Measured properties

Experiment gives CuSe (P63/mmc, hexagonal) a unit cell of a = 3.94 Å, c = 17.26 Å.

Experiments find that Tb2O2S (hexagonal) has a unit cell of a = 3.81 Å, c = 6.6 Å.

Experiment gives CsZnCuF6 (Fd-3m, RbNiCrF6 type) a unit cell of a = 10.252 Å.

Experiments find that Cu2As (P4/nmm, Cu2Sb type) has a unit cell of a = 3.788 Å, c = 5.942 Å.

Experiments find that Mg3(SiO4)F1.8(OH)0.2 (norbergite) has a unit cell of a = 4.71 Å, b = 10.272 Å, c = 8.748 Å.

Experiments find that NaYSiO4 (nepheline type) has a unit cell of a = 10.79 Å, c = 8.8 Å.

Experiment gives MgO (Fm-3m, rock-salt, 298 K) a unit cell of a = 4.21 Å.

Experiment gives Yb2C3 (I-43d, Pu2C3 type, prepared at 70 kbar, 1300 C) a unit cell of a = 8.072 Å.